Values from experiment

According to lab measurements, La0.7Sr0.3Mn0.95Cr0.05O3 (polycrystal, perovskite) has a Curie temperature of 346 K.